Reported measurements

By experiment, one obtains for Pb3UO6 (Pnma, powder, shortest Pb-O distance, for Pb-O) a bond length of 2.2 Å.